Q: What unit cell has been measured for Na4GeS4 (monoclinic)?
A: a = 19.81 Å, b = 29.25 Å, c = 10.96 Å.

Task: give the experimental result for Au2(SeO3)2(Se2O5).
Answer: unit cell a = 20.344 Å, b = 4.13 Å, c = 13.254 Å

Task: give the experimental result for Mo5Si3 (I4/mcm, W5Si3 type).
Answer: unit cell a = 9.62 Å, c = 4.9 Å

Q: What unit cell has been measured for CaAl2Si7O18(H2O)6 (heulandite)?
A: a = 17.71 Å, b = 17.84 Å, c = 7.46 Å.